## CrSi2 (hexagonal, microhardness, 50 g load)
Measured results
Vickers hardness: 1150 kgf/mm²

## Ta0.98O0.02 (oxygen dissolved in annealed tantalum)
Measured results
Vickers hardness: 440 kgf/mm²

## Cu (substrate)
Measured results
Vickers hardness: 75 kgf/mm²

## Ce (Fm-3m, γ, fcc, 298 K)
Measured results
Vickers hardness: 24 kgf/mm²

## Ni (fcc, annealed)
Measured results
Vickers hardness: 75 kgf/mm²

## Al2O3 (ceramic, approximate, sintered)
Measured results
Vickers hardness: 2500 kgf/mm²

## Mo0.9929Pt0.0071 (77 K)
Measured results
Vickers hardness: 401 kgf/mm²

## Mo0.25V0.25Ti1.5Zr0.5
Measured results
Vickers hardness: 408.6 kgf/mm²

## Mo2B (tetragonal, microhardness)
Measured results
Vickers hardness: 2500 kgf/mm²

## U (Cmcm, polycrystal, α, coarse-grained, 300 K)
Measured results
Vickers hardness: 185 kgf/mm²

## Be (hcp, 293 K)
Measured results
Vickers hardness: 109 kgf/mm²

## Ta0.995W0.005 (polycrystal, HV1, strip annealed 1150 °C 35 min)
Measured results
Vickers hardness: 107 kgf/mm²

## Rh (film, electrodeposited from sulfate bath at 20 C, 150 g load)
Measured results
Vickers hardness: 910 kgf/mm²

## Ba8Al16Si30 (Pm-3n, clathrate-I)
Measured results
Vickers hardness: 560 kgf/mm²

## Gd3Ga5O12 (Ia-3d, (111) face, garnet)
Measured results
Vickers hardness: 1350 kgf/mm²

## Rh (annealed, high purity, 298 K)
Measured results
Vickers hardness: 110 kgf/mm²

## Al2O3 (873 K)
Measured results
Vickers hardness: 1000 kgf/mm²

## MgZn (second-phase crystals in Mg alloy, 423 K)
Measured results
Vickers hardness: 234 kgf/mm²

## Y3Al5O12 (Ia-3d, garnet, 1573 K)
Measured results
Vickers hardness: 850 kgf/mm²

## Nb0.55Rh0.45 (amorphous, arc-furnace quenched)
Measured results
Vickers hardness: 780 kgf/mm²

## Mo
Measured results
Vickers hardness: 250 kgf/mm²

## Ni (polycrystal, soft (annealed) state)
Measured results
Vickers hardness: 90 kgf/mm²

## CaWO4 (scheelite)
Measured results
Vickers hardness: 348 kgf/mm²

## AgSbS2 (miargyrite, natural mineral, 100 g load)
Measured results
Vickers hardness: 110 kgf/mm²